Experimental results

formula & method & thermal conductivity [W/(m K)] \\
\hline
H2O (ice, recommended value) & experiment & 2.2 \\
CdSe (P63mc, hexagonal, along c) & experiment & 6.9 \\
Cu0.71Zn0.29 (290 K) & experiment & 109 \\
PbTe (altaite, 298 K) & experiment & 2.3 \\
W2C & experiment & 29.3 \\
TiC (Fm-3m, NaCl type) & experiment & 24 \\
Cu (973 K) & experiment & 359 \\
MgO (polycrystal, spectroscopically pure, 311 K) & experiment & 38 \\
I2 (orthorhombic, room temperature or 0-100 C mean) & experiment & 0.46 \\
AlN (ceramic, commercial sintered ceramic) & experiment & 170 \\
SiO2 (amorphous, fused quartz, 673 K) & experiment & 1.9 \\
Al2Si2O5(OH)4 (kaolinite, 298 K) & experiment & 2.6 \\
SiC (β (3C), 300 K) & experiment & 490 \\
Mo2B5 (rhombohedral/hexagonal) & experiment & 27 \\
Ga2O3 (β, floating-zone grown, along [001]) & experiment & 21 \\
C (graphite, pyrolytic, along c, 300 K) & experiment & 5.69 \\